[measured] Fe3W3C (Fe3W3C type, cF112, for W-C): bond length = 2.1 Å
[measured] FeF2 (P42/mnm, rutile, two equal bonds of MX6 octahedron, for Fe-F): bond length = 1.998 Å
[measured] Hg2(NO3)2(H2O)2 (for Hg-O): bond length = 2.15 Å
[measured] KMgCl3 (mean metal-anion distance, for Mg-Cl): bond length = 2.499 Å
[measured] In0.53Ga0.47As (F-43m, zinc-blende, for In-As, 300 K): bond length = 2.61 Å
[measured] ThSiO4 (I41/amd, thorite, zircon type, shorter 4 of 8 bonds, for Th-O): bond length = 2.368 Å
[measured] UAl8Cu4 (I4/mmm, CeMn4Al8 type, for Cu-Al): bond length = 2.549 Å
[measured] SnPO3F (one of three inequivalent P-O bonds, for P-O): bond length = 1.46 Å
[measured] YBa2Cu4O8 (Cmmm, Y-124, Cu1-O1 site pair, for Cu-O): bond length = 1.83 Å
[measured] Cu3(PO4)2 (grand mean over phosphate tetrahedra, for P-O): bond length = 1.546 Å
[measured] Au2Bi (Fd-3m, Cu2Mg type, for Bi-Bi): bond length = 3.45 Å
[measured] BaTiO3 (Pm-3m, perovskite, for Ba-O): bond length = 2.8 Å
[measured] Nb3Cl5O2 (Pnnm, Nb2-O within cluster unit, edge-bridging, for Nb-O, 295 K): bond length = 2.014 Å
[measured] GaN (P63mc, wurtzite, for Ga-N): bond length = 1.96 Å
[measured] Pd84Si16 (amorphous, for Si-Pd): bond length = 2.4 Å
[measured] Cr23C6 (for Cr-C): bond length = 2.1 Å
[measured] Cu5.5SiFe4Sn12S32 (Fd-3m, cation-deficient spinel, 8a site shared by Cu, Si and vacancies, for Cu-S): bond length = 2.3192 Å
[measured] K2CuF4 (shortest bonds of distorted octahedron, for Cu-F): bond length = 1.92 Å
[measured] LaPtSi (I41md, LaPtSi type, for La-Si): bond length = 3.23 Å
[measured] MnO2 (P42/mnm, pyrolusite (rutile type), for Mn-O): bond length = 1.878 Å
[measured] KBr (for K-Br, 773 K): bond length = 3.36 Å
[measured] Na2Pd(CN)4(H2O)3 (ion 2, C1-N1, uncorrected for thermal motion, for C-N): bond length = 1.162 Å
[measured] Na2CO3 (β, for C-O): bond length = 1.293 Å
[measured] PuRu (Pm-3m, CsCl type, for Pu-Ru): bond length = 2.91 Å